The band gap of Rb3Ta2AsS11 (2.21 eV) is narrower than that of Zn3In2S6 (2.81 eV).